{"formula": "Ir (cubic)", "source": "measured", "density [g/cm³]": 22.65}
{"formula": "Fe (initial density of shock samples)", "source": "measured", "density [g/cm³]": 7.861}